LaO0.9F0.2FeAs (nominal composition) by measurement -> superconducting temperature 29 K
Tl0.6LaSrCu1.4O5 (P4/mmm, ceramic, TlBa2CuO5 type, zero resistance, nominal composition, minor second phase) by measurement -> superconducting temperature 26 K
SN (polythiazyl (SN)x) by measurement -> superconducting temperature 0.3 K
YBa2Cu3O6.93 (orthorhombic, onset) by measurement -> superconducting temperature 96 K